Researchers measured ZrC (fcc, 50 g load) and found that its microindentation hardness is 2836 kgf/mm².

When CdTe (β) is measured, the microindentation hardness is 60 kgf/mm².

Researchers measured W2B5 (120 g load) and found that its microindentation hardness is 2500 kgf/mm².

Researchers measured Pd0.270Co0.730 (film, electrodeposited from pyrophosphate bath) and found that its microindentation hardness is 525 kgf/mm².

When Au (20 g load, 30 s dwell, 673 K) is measured, the microindentation hardness is 15.5 kgf/mm².

Researchers measured Se (amorphous, vitreous, 273 K) and found that its microindentation hardness is 45.8 kgf/mm².

When VC0.87 (Fm-3m, B1) is measured, the microindentation hardness is 2900 kgf/mm².

When TaC (Fm-3m, B1 (rock salt)) is measured, the microindentation hardness is 1800 kgf/mm².

When LaGe2 (polycrystal) is measured, the microindentation hardness is 375 kgf/mm².

Researchers measured Ta3B2 (tetragonal) and found that its microindentation hardness is 2770 kgf/mm².

Researchers measured NbZn (polycrystal, phase grains in two-phase Nb-Zn alloy, 20-50 g load, 298 K) and found that its microindentation hardness is 460 kgf/mm².

When ZrC (NaCl type, 50-200 g load) is measured, the microindentation hardness is 2600 kgf/mm².